Laboratory data

Experiments find that Mg1.8Fe0.2SiO4 (olivine, isotropic aggregate average, 700 K) has a Poisson's ratio of 0.25.
Experiments find that Cu (fcc, tension along [100], derived from measured elastic constants, along [100], 298 K) has a Poisson's ratio of 0.42.
Experiments find that KBr (Fm-3m, rock salt, Hill average of single-crystal constants, 293 K) has a Poisson's ratio of 0.27.
Experiment gives In (tetragonal) a Poisson's ratio of 0.45.
Experiments find that CaMg(CO3)2 (dolomite, isotropic polycrystalline average) has a Poisson's ratio of 0.3.
Experiments find that SrF2 (Hill average of single-crystal elastic constants, 300 K) has a Poisson's ratio of 0.29.
Experiments find that ZnO (P63mc, wurtzite, Hill average from single-crystal constants, 298 K) has a Poisson's ratio of 0.35.
Experiments find that (ZrO2)0.835(Y2O3)0.165 (Fm-3m, fluorite, Hill average from single-crystal constants, 298 K) has a Poisson's ratio of 0.3.
Experiments find that KF (Fm-3m, rock salt, Hill average of single-crystal constants, 295 K) has a Poisson's ratio of 0.28.
Experiment gives SrF2 (Fm-3m) a Poisson's ratio of 0.29.
Experiments find that Cu (Fm-3m, fcc) has a Poisson's ratio of 0.36.
Experiments find that Pt (commercially pure, annealed) has a Poisson's ratio of 0.39.